Reported measurements

Researchers measured Si (acceptor, ion-implanted layer, for B) and found that its defect level above the valence band is 0.045 eV.

Researchers measured C (Fd-3m, diamond, acceptor, 0/- charge transition, optical, for VN2 (vacancy with two nitrogen atoms)) and found that its defect level above the valence band is 3.4 eV.